Reported measurements

[measured] CuInTe2 (for Te): quadrupole splitting = 3.4 mm/s
[measured] Fe20Si13O44(OH)11 (deerite, site C, tetrahedral Fe2+, for Fe, 298 K): quadrupole splitting = 1.4 mm/s
[measured] Sr0.7Nd0.3Fe11.7Co0.3O19 (P63/mmc, powder, magnetoplumbite, 4f1 site, for Fe, 298 K): quadrupole splitting = 0.17 mm/s
[measured] Fe0.941O (Fm-3m, NaCl structure, for Fe, 300 K): quadrupole splitting = 0.3 mm/s
[measured] CaFe3Si2O8(OH) (ilvaite, delocalised Fe2+-Fe3+ at A sites, for Fe, 425 K): quadrupole splitting = 1.36 mm/s
[measured] YCo4B (2c site, 0.5 wt% 57Fe probe, for Fe, 293 K): quadrupole splitting = 0.34 mm/s
[measured] FeSO4(H2O)7 (for Fe, 298 K): quadrupole splitting = 3.217 mm/s
[measured] FeAs2 (loellingite, for Fe, 80 K): quadrupole splitting = 1.73 mm/s
[measured] Zr(Cr0.15Fe0.85)2 (powder, C15, doublet component, alongside a magnetic hyperfine distribution; polytypic as-cast sample, for Fe, 298 K): quadrupole splitting = 0.29 mm/s
[measured] FeTe2 (Pnnm, marcasite, for Fe, 298 K): quadrupole splitting = 0.5 mm/s
[measured] KFeF4 (for Fe, 296 K): quadrupole splitting = 1.444 mm/s
[measured] CsFeF4 (for Fe, 296 K): quadrupole splitting = 1.55 mm/s
[measured] KFe3(SO4)2(OH)6 (powder, jarosite, K-rich natural mineral, Aso mine, for Fe, 77 K): quadrupole splitting = 1.26 mm/s
[measured] SnO2 (cassiterite, poorly resolved doublet, for Sn, 298 K): quadrupole splitting = 0.5 mm/s
[measured] Fe5Ge3 (P63/mmc, β, B8_2, 2a site, paramagnetic state, for Fe, 520 K): quadrupole splitting = 0.21 mm/s
[measured] K2FeC60 (second signal, Fe3+-like, assumed composition, Fe3+ starting salt, for Fe): quadrupole splitting = 0.86 mm/s
[measured] Na2SnSSe2 (for Sn, 77 K): quadrupole splitting = 1.15 mm/s
[measured] SrFe3Cr9O19 (2b site, paramagnetic, for Fe, 467 K): quadrupole splitting = 2.1 mm/s
[measured] FeF3 (for Fe, 298 K): quadrupole splitting = 0.04 mm/s
[measured] Fe2SiO4 (fayalite, Fe2+ M1 site, slag in geopolymer, for Fe): quadrupole splitting = 2.67 mm/s
[measured] CeFe4B4 (R1+eFe4B4 tetragonal (eta phase), approximate formula, slight rare-earth excess, for Fe, 300 K): quadrupole splitting = 0.53 mm/s
[measured] FeCO3 (siderite, natural mineral in waste coal, for Fe): quadrupole splitting = 1.78 mm/s
[measured] FeOOH (β, for Fe, 298 K): quadrupole splitting = 0.65 mm/s
[measured] Fe0.918C0.082 (martensite, Fe with first-neighbour C, virgin martensite, for Fe, 80 K): quadrupole splitting = 0.168 mm/s